Laboratory data

Task: give the experimental result for SiC (at 2000 nm, uniaxial polytype, not named, in the basal plane).
Answer: extinction coefficient 0.000398

Q: What extinction coefficient has been measured for C (amorphous, film, at 633 nm, diamond-like, filtered arc-deposited, hydrogen-free)?
A: 0.7.

Task: give the experimental result for Ag (at 1000 nm).
Answer: extinction coefficient 7.8

Q: What extinction coefficient has been measured for Au (at 633 nm)?
A: 3.

Q: What extinction coefficient has been measured for Ag (at 230 nm)?
A: 1.35.

Task: give the experimental result for VO2 (film, at 633 nm, monoclinic, semiconducting phase, below 340 K transition).
Answer: extinction coefficient 0.4

Task: give the experimental result for MgF2 (at 30.4 nm).
Answer: extinction coefficient 0.07

Q: What extinction coefficient has been measured for SiO (amorphous, film, at 387.5 nm)?
A: 0.1706.